Experimental results

compound & method & unit cell \\
\hline
CuIn3Se5 (tetragonal ordered vacancy compound) & experiment & a = 5.759 Å, c = 11.524 Å \\
CaMgSiO4 (monticellite) & experiment & a = 4.815 Å, b = 11.084 Å, c = 6.376 Å \\
Mg3.5Al9Si1.5O20 (sapphirine 2M, natural crystal, P21/a setting) & experiment & a = 11.266 Å, b = 14.401 Å, c = 9.929 Å \\
GaAsO4(H2O)2 (orthorhombic) & experiment & a = 10.133 Å, b = 8.83 Å, c = 9.89 Å \\
Ca10(PO4)6(OH)2 (P63/m, hydroxyapatite) & experiment & a = 9.416 Å, c = 6.883 Å \\
Mg(H2O)6SnCl6 (J6_1 type) & experiment & a = 10.71 Å, c = 11.01 Å \\
AgSbS2 (LiFeO2 type (NaCl superstructure or random)) & experiment & a = 5.647 Å \\
Eu0.32La0.02Co4Sb12 (Im-3, polycrystal, skutterudite) & experiment & a = 9.07 Å \\
TbNi0.6Ge2 (CeNiSi2 type) & experiment & a = 4.105 Å, b = 16.21 Å, c = 3.993 Å \\
V30Fe10Ti31Cr29 (Im-3m, bcc) & experiment & a = 3.026 Å \\
Co(NH4)4(P3O9)2(H2O)4 & experiment & a = 8.612 Å, b = 14.698 Å, c = 8.809 Å \\
LiCl (rock salt) & experiment & a = 5.14 Å \\
HgV2O6 (high-temperature orthorhombic) & experiment & a = 14.43 Å, b = 5.894 Å, c = 4.925 Å \\
BaPo (Fm-3m, NaCl type, 298 K) & experiment & a = 7.119 Å \\
(NH4)2MnF5 (298 K) & experiment & a = 6.2 Å, b = 7.94 Å, c = 10.72 Å \\
BaCe2Se4 (I-43d, Th3P4 type) & experiment & a = 9.186 Å \\